Values from experiment

| composition | heat of fusion [kJ/mol], measured |
|---|---|
| CsBr | 24 |
| SbCl3 | 13 |
| SrF2 | 28 |
| P (white α) | 0.66 |
| InSb | 48 |
| YbF3 | 30 |
| Tl (β) | 4.1 |
| H2 (solid, tritium isotope, T2) | 0.25 |
| KNO3 | 9.9 |
| Na5Al3F14 (P4/mnc, chiolite, incongruent melting, from crystal and liquid enthalpies) | 229 |
| H2O (hexagonal ice) | 6 |
| NaH | 26 |
| GeSe | 25 |
| MnF2 | 30 |
| MnS (Fm-3m, alabandite (B1)) | 26 |
| Na2SO4 | 24 |
| GaI3 | 16 |
| Ba(OH)2 (orthorhombic) | 19 |
| Zr | 21 |
| BeI2 | 21 |
| Eu | 9.2 |
| HgI2 (yellow) | 19 |
| GeO2 | 13 |
| WO3 | 73 |
| Ca2P2O7 (β) | 101 |
| MoO3 (orthorhombic) | 53 |
| Gd (cI) | 10 |
| Cd (distorted hexagonal) | 6.2 |
| Ce | 5.2 |
| KBO2 | 24 |
| Fe | 14 |
| KCN | 15 |